Measured properties

[lab-measured] LaBr3 (P63/m, hexagonal, normal to the prismatic plane, in the basal plane): linear thermal expansion coefficient = 28 10⁻⁶/K
[lab-measured] Cd: linear thermal expansion coefficient = 31 10⁻⁶/K
[lab-measured] ZnO (wurtzite, along c): linear thermal expansion coefficient = 3 10⁻⁶/K
[lab-measured] NbC (cubic, 293 to 2473 K): linear thermal expansion coefficient = 7.3 10⁻⁶/K